Measured properties

NaCl (from low-temperature extrinsic diffusion, for Na) by measurement -> vacancy migration energy 18 kcal/mol
LiCl (cation vacancy, for Li) by measurement -> vacancy migration energy 9.5 kcal/mol
Au (approximate value) by measurement -> vacancy migration energy 20 kcal/mol